Laboratory data

- Li6WO6 (Immm, for W-O): bond length (experimental) 2 Å
- Cs3Re3Cl12 (terminal Cl, out of plane, for Re-Cl): bond length (experimental) 2.4 Å
- FeVO4 (Cmcm, CrVO4-type, shorter, apical Fe-O1 distance, for Fe-O): bond length (experimental) 2 Å
- InVO4 (orthorhombic, for V-O): bond length (experimental) 1.6 Å
- PuRu2 (Fd-3m, Cu2Mg type, for Pu-Ru): bond length (experimental) 3.1 Å
- Gd (P63/mmc, hcp, for Gd-Gd, 298 K): bond length (experimental) 3.5 Å
- RbAg4I5 (for Rb-I): bond length (experimental) 3.6 Å
- PbTiO3 (tetragonal perovskite, low temperature, centre of nearest Pb-O distance distribution, for Pb-O): bond length (experimental) 2.5 Å
- Al2Si4O11 (pyrophyllite dehydroxylate, mean over AlO5 trigonal bipyramid, for Al-O): bond length (experimental) 1.8 Å
- KAlF4 (P4/mbm, tetragonal, axial F, 8 bonds, for K-F): bond length (experimental) 2.8 Å
- Pr (for Pr-Pr): bond length (experimental) 3.6 Å
- UOS (for U-O): bond length (experimental) 2.4 Å